Measured properties

formula	heat of adsorption (experimental) [eV]
Au ((111) face, for CH4)	0.15
W ((110) face, single adatom binding energy, derived from desorption field relative to W adatom, for Pt)	5.6
NiO ((100) face, desorption energy, for NO)	0.52
W ((112) face, single adatom binding energy, derived from desorption field relative to W adatom, for Re)	8.3
GaAs (for As4)	0.58
W ((100) face, single adatom binding energy, derived from desorption field relative to W adatom, for Au)	3.3
W (low coverage, for Sr)	3.26
W (for Cs)	2.8